Values from experiment

| compound | thermal conductivity [W/(m K)], measured |
|---|---|
| Mo (bcc, 293 K) | 140 |
| Sn (473 K) | 57.8 |
| Cu (thermocouple wire, >99.5% Cu, 773 K) | 360 |
| Yb2Zr2O7 (ceramic, fluorite, corrected to full density, 873 K) | 1.63 |
| FeO(OH) (polycrystal, goethite (α), 298 K) | 2.91 |
| La0.7Sr0.3CrO3 (300 K) | 2.1 |
| U (298.15 K) | 25 |
| Sn (polycrystal, white, 273.2 K) | 68 |
| KCr(SO4)2(H2O)12 (typical value, depends on purity and specimen size, 0.2 K) | 0.05 |
| Kr (solid, 77 K) | 0.36 |
| Re (polycrystal, hcp, 400 K) | 47 |
| S (orthorhombic, 273 K) | 0.3 |